OsZrP has no band gap: it is a metal. W3Os is metallic, so its band gap is 0 eV.